In the laboratory, Nd3InS6 (La3InS6 type) shows a unit cell of a = 16.87 Å, b = 13.9 Å, c = 4.04 Å.
In the laboratory, MnTiO3 (R-3, ilmenite, 298 K) shows a unit cell of a = 5.137 Å.
In the laboratory, Mn2U (cF24) shows a unit cell of a = 7.16 Å.
In the laboratory, SiH4 shows a unit cell of a = 12.5 Å, c = 14.2 Å.
According to lab measurements, Ca3Al6Si18O48(H2O)16 (epistilbite) has a unit cell of b = 17.7 Å, c = 10.2 Å.
According to lab measurements, Nb3Sn has a unit cell of a = 5.289 Å.
In the laboratory, TiO (Fm-3m, NaCl type, defective or distorted structure) shows a unit cell of a = 4.177 Å.
In the laboratory, SrTiO3 (cubic) shows a unit cell of a = 3.905 Å.
In the laboratory, Hf2SnN (P63/mmc) shows a unit cell of a = 3.3 Å, c = 14.3 Å.
In the laboratory, Ce2S3 (I-43d, γ, Th3P4-defect structure) shows a unit cell of a = 8.608 Å.
In the laboratory, PtHg4 (bcc) shows a unit cell of a = 6.18 Å.
In the laboratory, WO3 (β, triclinic, 298 K) shows a unit cell of a = 7.309 Å, b = 7.522 Å, c = 7.678 Å.
In the laboratory, HfC (film, C/Hf ratio 0.9-1.0) shows a unit cell of a = 4.64 Å.
In the laboratory, Co2CrAl (Fm-3m, L21) shows a unit cell of a = 5.7 Å.
In the laboratory, (NH4)2Sb4S7 shows a unit cell of a = 11.33 Å, b = 26.252 Å, c = 9.94 Å.
In the laboratory, AlPO4 (berlinite (trigonal)) shows a unit cell of c = 10.945 Å.
In the laboratory, Mn3As (D0d) shows a unit cell of a = 3.78 Å, b = 3.78 Å, c = 16.26 Å.
In the laboratory, XeF2 (solid) shows a unit cell of c = 6.99 Å.
In the laboratory, SmO0.85F0.15FeAs (P4/nmm, powder, tetragonal) shows a unit cell of a = 3.932 Å, c = 8.49 Å.
In the laboratory, Gd0.9Pr0.1Co5 (P6/mmm, polycrystal, CaCu5 type) shows a unit cell of a = 4.98 Å, c = 3.971 Å.
In the laboratory, CuTm5Pb3Se11 (orthorhombic) shows a unit cell of a = 4.058 Å, b = 13.429 Å.
According to lab measurements, Ni72.7Ge24.2C3.1 (face-centered cubic T3BCx carbide) has a unit cell of a = 3.57 Å.
In the laboratory, AlCuDy (P-62m, ZrNiAl type) shows a unit cell of a = 7.015 Å, c = 4.024 Å.
According to lab measurements, Ca5.15Sr4.85(PO4)6Cl2 (P63/m, apatite) has a unit cell of a = 9.737 Å, c = 7.022 Å.
In the laboratory, Sm2O2SO4 (powder, orthorhombic) shows a unit cell of a = 4.2 Å.
According to lab measurements, TaBr5 (powder, orthorhombic) has a unit cell of a = 6.125 Å.
According to lab measurements, N2 (Pa-3, α-N, 4.2 K) has a unit cell of a = 5.659 Å.
In the laboratory, Na4SiO4 shows a unit cell of a = 5.576 Å, b = 5.576 Å, c = 8.393 Å.
According to lab measurements, HfSi2 (C49) has a unit cell of a = 3.672 Å, b = 14.57 Å, c = 3.641 Å.
According to lab measurements, As (R-3m, A7) has a unit cell of a = 3.78 Å, c = 10.59 Å.
According to lab measurements, TiCoO3 (P4332, cubic defect spinel) has a unit cell of a = 8.429 Å.
In the laboratory, Zr0.8Fe2.3 (P63/mmc, C36) shows a unit cell of a = 4.96 Å, c = 16.15 Å.